[measured] Eu2SnS4 (orthorhombic, calculated from X-ray cell): density = 4.95 g/cm³